Reported measurements

Q: What density has been measured for Al (commercial-purity 1060 aluminium)?
A: 2.7 g/cm³.

Task: give the experimental result for CaMgSi2O6.
Answer: density 3.28 g/cm³

Q: What density has been measured for Sn (given as specific gravity)?
A: 7.3 g/cm³.

Q: What density has been measured for FeCO3 (siderite, natural mineral, specific gravity)?
A: 3.8 g/cm³.

Q: What density has been measured for Hg3(SO4)O2 (schuetteite)?
A: 8.18 g/cm³.

Task: give the experimental result for Ca2Mg5Si8O22F2 (fluor-tremolite, 293 K).
Answer: density 3.019 g/cm³

Q: What density has been measured for Er2(SO4)3(H2O)8 (monoclinic)?
A: 3.18 g/cm³.

Task: give the experimental result for ZnS (Kodak Irtran 2).
Answer: density 4.09 g/cm³

Q: What density has been measured for UO2(NO3)2(H2O)6 (orthorhombic, 286 K)?
A: 2.807 g/cm³.

Q: What density has been measured for Na2In2GeSe6 (monoclinic, calculated from X-ray cell)?
A: 4.38 g/cm³.

Q: What density has been measured for FeCr2O4 (293 K)?
A: 5.09 g/cm³.

Task: give the experimental result for Pr.
Answer: density 6.756 g/cm³

Q: What density has been measured for Pb2Te3O8 (orthorhombic)?
A: 7.03 g/cm³.

Task: give the experimental result for (NH4)2TeO4.
Answer: density 3.01 g/cm³

Q: What density has been measured for Cu (polycrystal, approximate value)?
A: 9 g/cm³.

Q: What density has been measured for LiF (Fm-3m)?
A: 2.66 g/cm³.

Task: give the experimental result for Al2O3 (polycrystal).
Answer: density 3.981 g/cm³

Q: What density has been measured for Ge (Fd-3m, diamond)?
A: 5.38 g/cm³.

Q: What density has been measured for CaMgSi2O6 (diopside, natural, 298 K)?
A: 3.258 g/cm³.

Q: What density has been measured for Ba5Ga2Ge3Te12 (monoclinic, X-ray density)?
A: 5.607 g/cm³.

Q: What density has been measured for NH4Al(SO4)2(H2O)12 (cubic alum)?
A: 1.642 g/cm³.

Task: give the experimental result for Mo2C (hexagonal, theoretical (fully dense)).
Answer: density 9.18 g/cm³

Task: give the experimental result for Ta2C (Mo2C type).
Answer: density 15.04 g/cm³

Task: give the experimental result for AlPO4 (berlinite).
Answer: density 2.65 g/cm³